The conduction band of AuSe lies around 0.6 eV above its valence band.

What is the gap of UAuCu₄? It has none, as it is a metal.

LuAu has a gap of 0 eV. It is a metal.

AuZn is a metal, with no gap.

UAu₂Al is a metallic conductor, and has no gap.

What is the gap of UPt₄Au? It has none, as it is a metal.